Reported measurements

composition & method & band gap [eV] \\
\hline
SiC (β cubic, indirect, 300 K) & experiment & 2.2 \\
Tl2SnS3 (indirect) & experiment & 1.44 \\
Cu2ZnGeSe4 (direct, average or recommended value, 300 K) & experiment & 1.57 \\
Cu2O (direct, 0 K) & experiment & 2.17 \\
B (β, direct) & experiment & 1.53 \\
CdS (F-43m, β, sphalerite) & experiment & 2.2 \\
Nd2Sn2O7 (Fd-3m, pyrochlore) & experiment & 3.5 \\
WO3 (approximate value) & experiment & 2.7 \\